Values from experiment

- ZnO (P63mc, wurtzite, maximum of loss function from ellipsometry, along c): bulk plasmon energy (experimental) 19 eV
- Mg (film, from light emission of electron-bombarded thin film, not energy loss): bulk plasmon energy (experimental) 10 eV
- Al: bulk plasmon energy (experimental) 16 eV
- Ge (amorphous): bulk plasmon energy (experimental) 16 eV